Values from experiment

When GaAs (n-type, HCl:H2O cleaned, contact annealed at 350 C, with Ag) is measured, the Schottky barrier for electrons is 0.82 eV. Researchers measured Si ((111) face, n-type, chemically prepared surface with residual oxide, after aging, with Au) and found that its Schottky barrier for electrons is 0.81 eV. When SiC ((0001) face, 6H, peak of local barrier histogram, with Pd) is measured, the Schottky barrier for electrons is 1.27 eV. When GaAs (n-type, with Au) is measured, the Schottky barrier for electrons is 0.893 eV.